According to lab measurements, LaSb (rock salt) has a unit cell of a = 6.488 Å.

According to lab measurements, B4C (R-3m, rhombohedral boron carbide, hexagonal axes) has a unit cell of a = 5.6 Å, c = 12.12 Å.

According to lab measurements, ErRh1.1Sn3.6 (face-centered-cubic phase III) has a unit cell of a = 13.714 Å.

In the laboratory, Ta0.335Rh0.665 (α2, Co2Si type) shows a unit cell of a = 8.179 Å, b = 5.453 Å, c = 4.027 Å.

In the laboratory, Cu2SnS3 (I-42m, tetragonal) shows a unit cell of a = 5.413 Å, c = 10.824 Å.

In the laboratory, KYS2 (R-3m, NaFeO2 type) shows a unit cell of a = 4.022 Å, c = 21.856 Å.

In the laboratory, NaFeF3 (GdFeO3 type, Pnma setting) shows a unit cell of a = 5.661 Å, b = 7.88 Å, c = 5.484 Å.

According to lab measurements, KB5H2O9 (100 K) has a unit cell of a = 7.669 Å, b = 9.044 Å, c = 12.23 Å.

In the laboratory, Ge4S6Br4 (triclinic) shows a unit cell of c = 10.104 Å.

According to lab measurements, CaMg(SiO3)2 (diopside) has a unit cell of a = 9.71 Å, b = 8.89 Å, c = 5.24 Å.

In the laboratory, Ba2SrPuO6 (cubic) shows a unit cell of a = 8.78 Å.

In the laboratory, Sn3(OH)2OSO4 (orthorhombic) shows a unit cell of c = 12.14 Å.

According to lab measurements, Co21Sb2B6 (Fm-3m, Cr23C6 type (tau)) has a unit cell of a = 10.595 Å.

In the laboratory, Ca3Li0.25Nb1.75Ga3O12 (Ia-3d, garnet, composition is that of the melt) shows a unit cell of a = 12.541 Å.

In the laboratory, AcF3 (hexagonal) shows a unit cell of c = 7.55 Å.

In the laboratory, Mg2Dy7Si6O23(OH)3 (R3c) shows a unit cell of a = 10.47 Å, c = 36.32 Å.

In the laboratory, K2NHSO3 shows a unit cell of a = 7.66 Å, b = 5.698 Å, c = 10.176 Å.

According to lab measurements, Nb0.855Rh0.145 (α Nb solid solution) has a unit cell of a = 3.257 Å.

According to lab measurements, Zr2Al (P63/mmc, hexagonal) has a unit cell of a = 4.904 Å, c = 5.94 Å.

In the laboratory, Mn0.522Fe2.478O4 (Fd-3m, spinel, quenched after annealing at 1210 °C, 298 K) shows a unit cell of a = 8.455 Å.

In the laboratory, CoGe (monoclinic) shows a unit cell of a = 11.65 Å, b = 3.807 Å, c = 4.945 Å.

According to lab measurements, SrCr0.5Nb0.5O3 (perovskite, cubic or pseudocubic cell) has a unit cell of a = 3.942 Å.

In the laboratory, Cu3Fe4(VO4)6 (lyonsite) shows a unit cell of a = 10.296 Å, b = 17.207 Å, c = 4.91 Å.

According to lab measurements, NaO2 (cubic) has a unit cell of a = 5.49 Å.